Measured properties

| formula | refractive index, experimental |
|---|---|
| MgO (at 5350 nm, periclase, 296.45 K) | 1.6 |
| Mg2PO4F (at 589 nm, wagnerite, greatest principal value, 298 K) | 1.6 |
| CdSe (at 185057 nm, in the basal plane) | 3.2 |
| MnCs2(SO4)2(H2O)6 (at 589 nm, middle principal value, 298 K) | 1.5 |